Laboratory data

composition & method & density [g/cm³] \\
\hline
As2O3 (crystalline) & experiment & 4.2 \\
Mn (β, A13, 298 K) & experiment & 7.2 \\
C60 (3D-polymerized fullerite, ultrahard, quenched after synthesis at 13 GPa and 1770 K) & experiment & 3.3 \\
MoB2 & experiment & 7.8 \\
LaCrO3 & experiment & 6.7 \\
MnO (manganosite, 296 K) & experiment & 5.4 \\
FeS2 (Pa-3, pyrite, specific gravity) & experiment & 5 \\
Cu0.20Y2Sn0.95S5 (orthorhombic) & experiment & 4.7 \\
Fe3O4 (inverse spinel) & experiment & 5.2 \\
CoCrO4 (298 K) & experiment & 4 \\
AgO (P21/c, monoclinic, 298 K) & experiment & 7.7 \\
WB & experiment & 15 \\
ZrV2O7 (Pa-3, ceramic, cubic, 300 K) & experiment & 3 \\
FeAs (orthorhombic crystals, 298 K) & experiment & 7.8 \\
MoC & experiment & 8.5 \\
SnCl2 (given as specific gravity) & experiment & 4 \\
FeAs2 (Pnnm, marcasite, from X-ray cell) & experiment & 7.5 \\
Ba(BrO3)2(H2O) (printed as specific gravity) & experiment & 4 \\
Ge1.57Sb10.43Te5 (trigonal, calculated from X-ray cell) & experiment & 6.6 \\
Mn2TiO4 (α) & experiment & 4.5 \\
Ni64Pd16P20 (amorphous) & experiment & 8.8 \\
Na2MgAlF7 (Imma, weberite, calculated from X-ray cell) & experiment & 2.9 \\
Ti (polycrystal, 99.7% purity) & experiment & 4.5 \\
Pr (hexagonal) & experiment & 6.8 \\